Laboratory data

formula	second-harmonic coefficient (lab-measured) [pm/V]
KTiOAsO4 (at 1064 nm, d24)	2.9
LiNbO3 (at 1064 nm, d31)	-4.64
BaB2O4 (d15)	0.03
NH4H2PO4 (at 632.8 nm, d36)	0.58
KNbO3 (at 1064 nm, d33, relative to quartz d11)	20.6
AgGaS2 (at 1060 nm, d36)	17.5
GaAs (at 844 nm, d14)	137
AlPO4 (at 1058 nm, d11)	0.35
KH2PO4 (at 694.3 nm, orthorhombic, d24, phase below -150 C, relative to tetragonal KDP d36)	0.34
LiTaO3 (3m, d33, congruent, fundamental 1064 nm where available)	-13.8
LiNbO3 (d31, MgO-doped)	-4.69
SiO2 (quartz, d14)	0.009
BaMgF4 (d31)	0.022
KNbO3 (orthorhombic (mm2), d33, fundamental 1064 nm where available)	-20.5
LiKSO4 (at 694.3 nm, d31, relative to KDP d36)	0.38
BaTiO3 (tetragonal, d31)	-14.4